Measured properties

compound & method & density [g/cm³] \\
\hline
NiCl2(H2O)6 (nickelbischofite) & experiment & 1.93 \\
MnAl2Si2O6(OH)4 (carpholite, specific gravity, rounded) & experiment & 3 \\